Laboratory data

Measurements on Mn5(OH)4(VO4)2 (reppiaite, canted antiferromagnetic order) yield a Néel temperature of 57 K.
Measurements on KMnF3 (perovskite, onset of collinear order; canted below 81 K) yield a Néel temperature of 88 K.
Measurements on HoBa2Cu3O7 (orthorhombic 1-2-3, rare-earth sublattice ordering) yield a Néel temperature of 0.17 K.
By experiment, one obtains for CaFe3Si2O8(OH) (ilvaite) a Néel temperature of 116 K.
Measurements on FeF3 (R-3c, approximate) yield a Néel temperature of 365 K.
Measurements on Er yield a Néel temperature of 82 K.
By experiment, one obtains for Er2Ti2O7 (Fd-3m, pyrochlore) a Néel temperature of 1.2 K.
By experiment, one obtains for GdZn2 (Imma, KHg2 type, metamagnetic) a Néel temperature of 68 K.
Measurements on Fe2O3 (R-3c, polycrystal, hematite, trace 181Hf-doped, from power-law fit of hyperfine field) yield a Néel temperature of 947 K.
By experiment, one obtains for HoMn0.6Cr0.4O3 (Pnma, orthorhombic GdFeO3 type, lower of two Néel temperatures (Mn/Cr and Ho moments order separately)) a Néel temperature of 10 K.
By experiment, one obtains for LuBaCo4O7 a Néel temperature of 47 K.
By experiment, one obtains for MnSb2Te4 (antiferromagnetic samples; others reported ferromagnetic) a Néel temperature of 19 K.
Measurements on CoF2 (rutile) yield a Néel temperature of 37 K.
By experiment, one obtains for Cr0.938Al0.062 a Néel temperature of 440 K.
Measurements on FeF3 (rhombohedral, ReO3-derived) yield a Néel temperature of 363 K.
Measurements on Zn0.9Cd0.1Cr2Se4 (approximate) yield a Néel temperature of 20 K.
Measurements on Rb2MnF4 (I4/mmm, K2NiF4 type) yield a Néel temperature of 38.5 K.
Measurements on CoTiO3 (polycrystal) yield a Néel temperature of 38 K.
By experiment, one obtains for EuFe2As2 (Fe spin density wave transition, approximate) a Néel temperature of 200 K.
By experiment, one obtains for Cu2CoGeS4 a Néel temperature of 25 K.
By experiment, one obtains for Er0.9Dy0.1 (basal-plane helix orders first) a Néel temperature of 93 K.
By experiment, one obtains for Ca0.85Sr0.15CuO2 a Néel temperature of 537 K.
By experiment, one obtains for HgCr2O4 (spinel, collinear order) a Néel temperature of 5.8 K.
By experiment, one obtains for Tm0.9Lu0.1Cu2Si2 a Néel temperature of 2.3 K.
By experiment, one obtains for Nd (P63/mmc, dhcp, hexagonal sites; cubic sites order at 7.5 K) a Néel temperature of 19 K.
Measurements on HoCrO3 (orthorhombic perovskite) yield a Néel temperature of 140 K.
By experiment, one obtains for Dy (ferromagnetic below 85 K) a Néel temperature of 178.5 K.
Measurements on Cs3CoBr5 yield a Néel temperature of 0.282 K.
By experiment, one obtains for Sr2ScReO6 (P21/c, double perovskite) a Néel temperature of 75 K.
By experiment, one obtains for CrH0.84 a Néel temperature of 66 K.
Measurements on Mn3Ge yield a Néel temperature of 360 K.
By experiment, one obtains for Mn2TiO4 (α) a Néel temperature of 62 K.